Researchers measured Al0.507Ni0.493 (for Co, 1323 to 1623 K) and found that its activation energy of diffusion is 80.6 kcal/mol.

Researchers measured Ti0.794Mn0.206 (polycrystal, for Ti, 1083 to 1523 K) and found that its activation energy of diffusion is 49.6 kcal/mol.

When Si (for Ga, 1373 to 1623 K) is measured, the activation energy of diffusion is 81 kcal/mol.

Researchers measured Pt (for Pt, 1598 to 1873 K) and found that its activation energy of diffusion is 68.1 kcal/mol.

Researchers measured Fe (Im-3m, polycrystal, α, for Ni, 873 to 953 K) and found that its activation energy of diffusion is 58.7 kcal/mol.

Researchers measured Fe (Im-3m, α, δ, paramagnetic state, for Ni, 1083 to 1173 K) and found that its activation energy of diffusion is 56 kcal/mol.

When Ti (polycrystal, β, low-activation-energy term of two-exponential fit, for Co, 1183 to 1923 K) is measured, the activation energy of diffusion is 30.9 kcal/mol.

Researchers measured Fe0.757Ni0.241Nb0.002 (for Fe, 1273 to 1473 K) and found that its activation energy of diffusion is 85.2 kcal/mol.

When Cu (Fm-3m, fcc, for Ni) is measured, the activation energy of diffusion is 56.5 kcal/mol.

When Au (for Au, 1073 to 1273 K) is measured, the activation energy of diffusion is 45 kcal/mol.

When Ti (Im-3m, β, for V, 1673 to 1923 K) is measured, the activation energy of diffusion is 45 kcal/mol.

When Ni (Fm-3m, fcc, 0-1.5 at.% W, for W, 1423 to 1523 K) is measured, the activation energy of diffusion is 76.8 kcal/mol.